Measured properties

compound	transverse speed of sound (experimental) [km/s]
CaMg(CO3)2 (dolomite, isotropic polycrystalline average)	4.23
SiO2 (quartz)	4.09
Mg0.75Fe0.36Al1.90O4 (Fd-3m, spinel, displacement [1-10], along [110])	3.725
Mg1.82Fe0.18SiO4 (Fd-3m, ringwoodite, aggregate average, 298 K)	5.68